formula	standard entropy (experimental) [J/(mol K)]
FeS2 (298 K)	52.93
As (α (metallic), 298.15 K)	35.1
Pb (Fm-3m, fcc, 298 K)	64.9
NbO2 (tetragonal, 298 K)	54.5